Measured properties

[experimental] Li2Ti0.85Al0.075Nb0.075O3 (ceramic, rock salt structure, microwave frequency, approximate): static permittivity = 21.2
[experimental] BaTiO3 (ceramic, at 1 MHz, weak field, 298 K): static permittivity = 2200
[experimental] Ba3(Zr0.0645Zn0.816Ni0.1625Ta1.957)O9 (ceramic, microwave frequency, sintered 1510 C 24 h): static permittivity = 29
[experimental] ZnO (P63mc, wurtzite, clamped, in the basal plane): static permittivity = 8.16
[experimental] CaSiTiO5 (sphene (titanite)): static permittivity = 45
[experimental] Si (300 K): static permittivity = 11.7
[experimental] CdS (along c): static permittivity = 9.5
[experimental] Ca0.3Li0.35Sm0.35TiO3 (ceramic, at microwave frequency): static permittivity = 114
[experimental] SiO2 (quartz, at 33 MHz, along c): static permittivity = 4.27
[experimental] Na0.47Bi0.47Ba0.06TiO3 (approximate, bulk, 298 K): static permittivity = 1900
[experimental] BN (P63/mmc, ceramic, h-BN, hot isostatically pressed, 0.1 mass% B2O3, density 2.2 g/cm3, 298 K): static permittivity = 5.4
[experimental] PbCO3 (cerussite, at 75 cm wavelength (400 MHz), along a): static permittivity = 25.4
[experimental] Ca2Nb2O7 (at 50 MHz, approximate, along c, 298 K): static permittivity = 45
[experimental] BaTiO3 (ceramic, poled ceramic, along poling axis, constant stress): static permittivity = 1700
[experimental] Mg(OH)2 (P-3m1, brucite): static permittivity = 8.9
[experimental] ZnSe (F-43m, zincblende): static permittivity = 8.1